Q: What hyperfine field has been measured for LuFe2 (Fd-3m, polycrystal, MgCu2 type, single field value, easy direction [uuw], for Fe, 80 K)?
A: 214.6 kOe.

Task: give the experimental result for Fe3O4 (magnetite, tetrahedral A site, in mixture with iron niobates, for Fe, 298 K).
Answer: hyperfine field 489.5 kOe

Q: What hyperfine field has been measured for Fe0.52Rh0.48 (Pm-3m, CsCl type, Fe on Fe sites (FeI), for Fe)?
A: 277 kOe.

Q: What hyperfine field has been measured for FeCl2 (crystalline, approximate, for Fe, 0 K)?
A: 3 kOe.